GaAs (n-type, without image-force lowering, with Au) by measurement -> Schottky barrier for electrons 0.83 eV
GaP (n-type, chemically etched surface, with Pt, 300 K) by measurement -> Schottky barrier for electrons 1.52 eV
SiC (P63mc, (0001) face, 6H, n-type, contact is few-layer graphene of 5-6 monolayers, with C) by measurement -> Schottky barrier for electrons 0.3 eV
Bi2O3 (film, passive or anodic film on its parent metal, in electrolyte, with Bi) by measurement -> Schottky barrier for electrons 1.4 eV
Ga2O3 (β, Pt/Au contact on bulk crystal, with Pt, 298 K) by measurement -> Schottky barrier for electrons 1.04 eV
Si ((111) face, laterally homogeneous, image-force corrected, with IrSi) by measurement -> Schottky barrier for electrons 0.91 eV
Si ((111) face, n-type, epitaxial type B orientation, ideality 1.05, with NiSi2, 296 K) by measurement -> Schottky barrier for electrons 0.8 eV
GaP (n-type, chemically etched surface, with Ni, 300 K) by measurement -> Schottky barrier for electrons 1.17 eV
SiC (4H, low-doped n-type, with Ni2Si) by measurement -> Schottky barrier for electrons 1.2 eV
GaAs (film, 1e+16 carriers per cm³, MOCVD-grown GaAs, metal deposited in UHV, with Sb) by measurement -> Schottky barrier for electrons 0.97 eV
GaN (n-type, chemically cleaned, air-exposed, with Pt) by measurement -> Schottky barrier for electrons 1.6 eV
Si (n-type, with Mg) by measurement -> Schottky barrier for electrons 0.36 eV
Si (n-type, highest reported value, with Pt, 300 K) by measurement -> Schottky barrier for electrons 0.9 eV
SiC (4H, n-type, C-face, with Ni) by measurement -> Schottky barrier for electrons 1.87 eV
GaP (n-type, with Al, 300 K) by measurement -> Schottky barrier for electrons 1.1 eV
GaN (film, Si-doped, MBE, ex situ contact, ideality factor 1.9, with Pd) by measurement -> Schottky barrier for electrons 0.9 eV
SiC (n-type, diodes of 5 um radius, with Au) by measurement -> Schottky barrier for electrons 1.39 eV
GaAs ((100) face, epitaxial Al by MBE, Ga-stabilized surface, with Al) by measurement -> Schottky barrier for electrons 0.72 eV
SiC (P63mc, (0001) face, 6H, n-type, extrapolated to image-force-limited ideality factor 1.01, with Pd, 298 K) by measurement -> Schottky barrier for electrons 1.24 eV
Si ((111) face, n-type, epitaxial type A interface, with NiSi2) by measurement -> Schottky barrier for electrons 0.65 eV
GaAs (n-type, electron beam evaporated metal, with Ru) by measurement -> Schottky barrier for electrons 0.98 eV
Si ((100) face, n-type, epitaxial, 7-fold {111}A interface, with NiSi2) by measurement -> Schottky barrier for electrons 0.65 eV
GaAs ((110) face, n-type, cleaved in situ, with Sn) by measurement -> Schottky barrier for electrons 0.77 eV
ZnSe (vacuum-cleaved surface, with Pt, 298 K) by measurement -> Schottky barrier for electrons 1.4 eV